{"formula": "Te (polycrystal, 298 K)", "source": "lab-measured", "Young's modulus [GPa]": 47}
{"formula": "AlMoNbSiTaTiVZrN8 (Fm-3m, film, NaCl type fcc)", "source": "lab-measured", "Young's modulus [GPa]": 250}
{"formula": "SmS (Fm-3m, polycrystal, NaCl type)", "source": "lab-measured", "Young's modulus [GPa]": 88}
{"formula": "Cr", "source": "lab-measured", "Young's modulus [GPa]": 274}
{"formula": "SiC (α, particulate in melt-infiltrated composite matrix)", "source": "lab-measured", "Young's modulus [GPa]": 406}
{"formula": "Al2O3 (fibre)", "source": "lab-measured", "Young's modulus [GPa]": 470}
{"formula": "Ti3Al (polycrystal, powder metallurgy, single-phase, Ti-15.2Al, 873 K)", "source": "lab-measured", "Young's modulus [GPa]": 112}
{"formula": "Si3N4 (film)", "source": "lab-measured", "Young's modulus [GPa]": 325}
{"formula": "Ta (reinforcement filament or whisker)", "source": "lab-measured", "Young's modulus [GPa]": 193}
{"formula": "Si3N4 (ceramic, sintered, typical grade, 298 K)", "source": "lab-measured", "Young's modulus [GPa]": 250}
{"formula": "Al29.1Cr30.8Nb11.2Si7.7Ti21.2N100 (Fm-3m, film, NaCl type fcc, deposited at -150 V bias)", "source": "lab-measured", "Young's modulus [GPa]": 390}
{"formula": "Fe (ingot iron, 99.9+%)", "source": "lab-measured", "Young's modulus [GPa]": 208}
{"formula": "Ni3Si2 (film, average for polycrystalline thin film)", "source": "lab-measured", "Young's modulus [GPa]": 167}
{"formula": "C (graphene, two-layer graphene, in the basal plane)", "source": "lab-measured", "Young's modulus [GPa]": 1040}
{"formula": "Ta4HfC5 (ceramic, hot-pressed, 6.6% porosity)", "source": "lab-measured", "Young's modulus [GPa]": 459}
{"formula": "LiYF4", "source": "lab-measured", "Young's modulus [GPa]": 80}